URu₂Si₂ is a metallic conductor, and has no forbidden gap. URuGa has no forbidden gap: it is a metal. It takes about 1.3 eV to lift an electron across the forbidden gap of ruthenium(IV) sulfide (RuS₂). The conduction band of RuPAs lies about 0.8 eV above its valence band.